Values from experiment

By experiment, one obtains for (Pb0.94Sr0.06)(Ti0.47Zr0.53)O3 (ceramic, perovskite, poled ceramic, 298 K) a piezoelectric coefficient d31 of -123 pC/N.
Measurements on Pb(Mg0.24Nb0.48Ti0.28)O3 (perovskite, 3m, [111]-poled, single-domain, 298 K) yield a piezoelectric coefficient d31 of -43 pC/N.
Measurements on BaTiO3 (ceramic, poled ceramic, printed as magnitude, 298 K) yield a piezoelectric coefficient d31 of -78 pC/N.
By experiment, one obtains for BaTiO3 (ceramic, poled, perpendicular to polarization) a piezoelectric coefficient d31 of -56 pC/N.